## PbAs2S4 (sartorite)
Experimental results
density: 5.1 g/cm³

## Al3(UO2)(PO4)3(OH)2(H2O)13 (P21/c, moreauite, measured specific gravity)
Experimental results
density: 2.64 g/cm³

## Mn3Li2ZnO8 (ordered spinel)
Experimental results
density: 4.5 g/cm³

## PbTe (altaite)
Experimental results
density: 8.14 g/cm³

## As2S3 (specific gravity relative to water)
Experimental results
density: 3.48 g/cm³

## Sb2Te3
Experimental results
density: 6.52 g/cm³

## Ag0.63Ce3S2.63Cl0.37(SiS4) (hexagonal, calculated from X-ray cell)
Experimental results
density: 4.676 g/cm³

## Mg0.982Al0.018 (composition converted from weight percent)
Experimental results
density: 1.75 g/cm³

## NH3OHClO4 (solid)
Experimental results
density: 2.069 g/cm³

## CaAl2Si4O12(H2O)6 (chabazite)
Experimental results
density: 2.1 g/cm³

## Ca2B5O9Cl(H2O) (parahilgardite)
Experimental results
density: 2.71 g/cm³

## Li4GeS4 (orthorhombic, X-ray density)
Experimental results
density: 2.255 g/cm³

## Te (calculated from X-ray cell)
Experimental results
density: 6.225 g/cm³

## CaAl3(PO4)(SO4)(OH)6 (R-3m, woodhouseite, X-ray density from cell)
Experimental results
density: 3.001 g/cm³

## Cu5As2 (koutekite)
Experimental results
density: 8.48 g/cm³

## Fe3(SO4)4(H2O)14 (P-1, roemerite, specific gravity)
Experimental results
density: 2.2 g/cm³

## Li (bcc, 293 K)
Experimental results
density: 0.533 g/cm³

## Al0.6V8O20(H2O)9 (C2/c, bariandite, from X-ray cell)
Experimental results
density: 2.5 g/cm³

## BN (graphite-like, crystal specific gravity)
Experimental results
density: 2.25 g/cm³

## Bi0.95Er0.05FeO3 (ceramic, rhombohedral perovskite, X-ray density, nominal composition)
Experimental results
density: 8.35 g/cm³

## Au2O3
Experimental results
density: 10.61 g/cm³

## SiO2 (tridymite, listed as specific gravity)
Experimental results
density: 2.26 g/cm³

## Na2Ca(SO4)2(H2O)1.5 (P21/m, antofagastaite, calculated from X-ray cell and empirical formula)
Experimental results
density: 2.465 g/cm³

## Ca(H2PO4)2 (anhydrous)
Experimental results
density: 2.546 g/cm³

## ZrO2 (ceramic)
Experimental results
density: 6 g/cm³

## Pb0.86La0.14(Zr0.65Ti0.35)0.965O3 (ceramic, PLZT 14/65/35)
Experimental results
density: 7.45 g/cm³

## C (diamond II)
Experimental results
density: 3.51 g/cm³

## NaHSO4 (printed as specific gravity)
Experimental results
density: 2.435 g/cm³

## NaBePO4 (P21/c, beryllonite, calculated from X-ray cell)
Experimental results
density: 2.802 g/cm³

## GdSi2
Experimental results
density: 6.4 g/cm³

## MnMoO4 (C2/m, α, 297 K)
Experimental results
density: 4.05 g/cm³

## AlN (hexagonal)
Experimental results
density: 3.26 g/cm³